Values from experiment

Experiment gives Fe18.5Ni78.5Cr3 (polycrystal) a saturation magnetisation of 0.9 T.
Experiments find that NiMnSb (F-43m, C1_b half-Heusler) has a saturation magnetisation of 0.84 T.
Experiment gives Fe (intrinsic value) a saturation magnetisation of 2.2 T.
Experiment gives Ni (fcc, 293 K) a saturation magnetisation of 0.62 T.
Experiment gives Fe16N2 (α'' tetragonal, bulk) a saturation magnetisation of 2.3 T.
Experiment gives Cu0.6Zn0.4Fe2O4 (film, spinel, as-sputtered on glass, 12 mTorr Ar, nanocrystalline, along in-plane, 298 K) a saturation magnetisation of 0.36 T.
Experiments find that Co0.23Fe0.77 (approximate composition, typical value) has a saturation magnetisation of 2.4 T.
Experiments find that MgFe2O4 (Fd-3m, spinel, 293 K) has a saturation magnetisation of 0.15 T.
Experiments find that MnFe2O4 (spinel, saturation) has a saturation magnetisation of 0.5 T.
Experiment gives Ni3Mn (disordered solid solution, absolute saturation, 0 K) a saturation magnetisation of 0.069 T.
Experiment gives Co (99% Co) a saturation magnetisation of 1.8 T.
Experiment gives Sm0.4Lu0.5Y1.2Ca0.9Ge0.9Fe4.1O12 (Ia-3d, film, garnet) a saturation magnetisation of 0.033 T.